Measured properties

In the laboratory, MnSO4 (powder, α) shows a unit cell of a = 5.26 Å.

In the laboratory, GdMnTiO5 (HoMn2O5 type) shows a unit cell of a = 7.43 Å, b = 8.56 Å, c = 5.79 Å.

According to lab measurements, Tb0.359Y0.641 (300 K) has a unit cell of a = 3.64 Å.

According to lab measurements, Na4Sn3S8 (monoclinic) has a unit cell of a = 11.43 Å, b = 7.34 Å, c = 17.62 Å.

In the laboratory, Pb2As2S5 (dufrénoysite, setting with a and c interchanged) shows a unit cell of a = 8.41 Å, b = 25.85 Å, c = 7.88 Å.

In the laboratory, TmNi1.56Ge2.20 (CeAl2Ga2 type) shows a unit cell of a = 3.98 Å, c = 9.6 Å.

In the laboratory, LiC6 shows a unit cell of a = 4.3 Å.

According to lab measurements, FeS (P4/nmm, PbO structure) has a unit cell of a = 3.68 Å, c = 5.03 Å.